Reported measurements

## CuSO4(H2O) (kieserite type, A2/a setting)
Experimental results
unit cell: a = 7.63 Å, b = 7.43 Å, c = 7.18 Å

## MnAu (tetragonally distorted CsCl type, phase stable below 600 C)
Experimental results
unit cell: a = 3.29 Å, c = 3.15 Å